Measured properties

FeSe0.5Te0.5 (P4/nmm, bulk superconductivity, unspecified excess Fe (Fe1+y)) by measurement -> superconducting temperature 14 K
YBa2Cu3O7 (orthorhombic form, approximate) by measurement -> superconducting temperature 92 K